Laboratory data

composition & method & refractive index \\
\hline
K2Mg(CO3)2(H2O)4 (P21/c, at 589 nm, baylissite, least principal value) & experiment & 1.465 \\
KBF4 (Pnma, at 589 nm, orthorhombic, greatest principal value) & experiment & 1.3247 \\